Laboratory data

NaBr (for Br) | experimental | vacancy migration energy 113 kJ/mol
NaCl (for Cl) | experimental | vacancy migration energy 109 kJ/mol